Values from experiment

compound	work function (experimental) [eV]
Si ((100) face, n-type)	4.3
TiN (approximate value)	3.74
Au (film, polycrystalline film evaporated in UHV)	5.1
Au ((100) face)	5.47
K	2.32
Zr (Richardson plot, A = 330 A/cm2/K2)	4.13
Zr (above the allotropic transition point)	4.13
Zn ((0001) face)	4.26
Os (polycrystal, linear extrapolation to 0 K from 1400-1650 K, sintered)	5.93
Pb (film, disordered, as deposited at 77 K)	4.02
W ((100) face, bcc)	4.63
PbS ((100) face, cleaved facet)	3.5
C (relatively uncertain)	5
Rh (Fm-3m, fcc)	4.9
Ag	4.61
ZnO	4.68
Yb2O3 (effective work function, 1600 K)	3.3
CeB6	2.65
SrRuO3	5.3
Pd (apparent Richardson value, uncorrected for temperature dependence)	4.98
InP	4.8
Ag (film, untreated as-deposited film on ITO-coated glass)	4.54
W ((111) face, 2300 to 2800 K)	4.49
Fe (ferrite)	4.5
Pb	4.02
Sr (photoelectric, photocathode table)	2.7
Th	3.71
Gd (P63/mmc, hcp)	3.07
Ag (Fm-3m, (111) face, fcc)	4.74
Ag (film, vacuum-deposited electrode)	4.68
ZrC (film, coating on metal, extrapolated to 0 K from linear high-temperature fit)	3.24
TiN (device electrode)	3.9